Laboratory data

| compound | Young's modulus [GPa], measured |
|---|---|
| B4.3C (1273 K) | 400 |